Values from experiment

Task: give the experimental result for Ni(IO3)2(H2O)2 (Pbca, β).
Answer: Néel temperature 3.077 K

Q: What Néel temperature has been measured for GdBa2Cu3O7 (123-type, approximate, ordering of Gd moments, oxygen content 7-delta, for Gd)?
A: 2 K.

Task: give the experimental result for Nd (P63/mmc, α, double c.p.h., special).
Answer: Néel temperature 19 K

Task: give the experimental result for UN.
Answer: Néel temperature 52.95 K

Q: What Néel temperature has been measured for Er0.8Tb0.2Ni2B2C?
A: 6.9 K.

Task: give the experimental result for UIr4Al15 (approximate).
Answer: Néel temperature 20 K

Q: What Néel temperature has been measured for LaMnO3 (orthorhombic perovskite)?
A: 130 K.

Q: What Néel temperature has been measured for FeO (bulk)?
A: 200 K.

Q: What Néel temperature has been measured for MnCl2(H2O)2 (C2/m)?
A: 6.68 K.

Q: What Néel temperature has been measured for Fe2O3 (α)?
A: 945 K.

Q: What Néel temperature has been measured for CePd2Si2?
A: 9 K.

Task: give the experimental result for RbFeBr3 (P63cm).
Answer: Néel temperature 5.5 K

Q: What Néel temperature has been measured for NiCO3?
A: 25.2 K.

Task: give the experimental result for La2CuO4 (annealed in N2, ultrasound sample).
Answer: Néel temperature 305 K

Q: What Néel temperature has been measured for GdBa2Cu3O7 (ordering of Gd moments)?
A: 2.25 K.

Q: What Néel temperature has been measured for BiCr0.6Ga0.4O3 (R3c)?
A: 54 K.

Task: give the experimental result for Fe2O3 (ζ, approximate).
Answer: Néel temperature 69 K

Q: What Néel temperature has been measured for ErBa2Cu3O6.87 (powder, Er sublattice ordering)?
A: 0.585 K.

Task: give the experimental result for O2 (solid).
Answer: Néel temperature 24 K

Q: What Néel temperature has been measured for YBa2Cu2.99Fe0.01O6.2 (upper transition, k=[1/2,1/2,0]; reorders at lower T)?
A: 420 K.

Q: What Néel temperature has been measured for GdMn2Ge2 (I4/mmm, ThCr2Si2 type, Mn sublattice ordering; ferrimagnetic below 95 K)?
A: 363 K.

Q: What Néel temperature has been measured for NH4CuCl3?
A: 1.3 K.

Q: What Néel temperature has been measured for FeI2?
A: 9.3 K.

Task: give the experimental result for Gd2Ti2O7 (Fd-3m, polycrystal, pyrochlore, upper of two magnetic transitions, to partially ordered state).
Answer: Néel temperature 1.1 K

Task: give the experimental result for CeSb.
Answer: Néel temperature 16.2 K

Q: What Néel temperature has been measured for NdRh4B4 (lower of two magnetic transitions, modulation along [110])?
A: 1 K.

Task: give the experimental result for GeFe2O4 (cubic spinel).
Answer: Néel temperature 10 K

Q: What Néel temperature has been measured for Ce (P63/mmc, hexagonal)?
A: 13 K.

Task: give the experimental result for CrN (NaCl type).
Answer: Néel temperature 273 K